Reported measurements

Experiments find that CaCO3 (R-3c, at 589 nm, calcite, single value for anisotropic crystal) has a refractive index of 1.6.
Experiment gives CaF2 (rounded to one decimal, opacifier crystals in glaze) a refractive index of 1.4.
Experiments find that K2NbF7 (at 589 nm, middle principal value) has a refractive index of 1.4.
Experiments find that CaAl2Si4O12(H2O)2 (at 589 nm, wairakite, least principal value) has a refractive index of 1.5.
Experiments find that KReO4 (at 589 nm, tetragonal) has a refractive index of 1.6.
Experiment gives SiO2 (at 589 nm, quartz, uniaxial crystal) a refractive index of 1.5.
Experiments find that K2S4O6 (Cc, at 656 nm, monoclinic, middle principal value) has a refractive index of 1.6.
Experiment gives Na2Si2O5 (at 589 nm, middle principal value) a refractive index of 1.5.
Experiments find that LiNbO3 (R3c, at 420 nm, congruent composition, in the basal plane) has a refractive index of 2.4.
Experiment gives TeO2 (at 1152 nm, paratellurite, along c, 298 K) a refractive index of 2.3.
Experiment gives Cd3As2 (film, at 14500 nm, crystalline film, approximate value) a refractive index of 6.
Experiments find that Ag (film, at 582 nm) has a refractive index of 0.05.
Experiments find that Mg3(PO4)2(H2O)8 (at 589 nm, bobierrite, natural mineral, middle principal value) has a refractive index of 1.5.
Experiments find that SiO2 (amorphous, film, at 2000 nm, coating material, approximate wavelength (near infrared)) has a refractive index of 1.4.
Experiment gives NaAlSi3O8 (at 589 nm, low albite (triclinic, ordered), middle principal value) a refractive index of 1.5.
Experiment gives KCl (at 185.409 nm) a refractive index of 1.8.
Experiment gives Na10Th2(SO4)9(H2O)5 (greatest principal value) a refractive index of 1.5.
Experiments find that Zn2SiO4 (at 589 nm, willemite, natural crystal, 1.33% impurities, in the basal plane) has a refractive index of 1.7.
Experiments find that Cu (powder, at 589 nm) has a refractive index of 0.64.
Experiments find that LiNbO3 (at 632.8 nm, stoichiometric composition, in the basal plane, 298 K) has a refractive index of 2.3.
Experiments find that Ce2(MoO4)3 (at 667 nm, tetragonal, in the basal plane) has a refractive index of 2.
Experiment gives Al2O3 (at 1000 nm, sapphire) a refractive index of 1.8.
Experiment gives La2Si2O7 (at 589 nm, greatest principal value) a refractive index of 1.8.
Experiments find that RbHSO4 (rhombic, single value listed) has a refractive index of 1.5.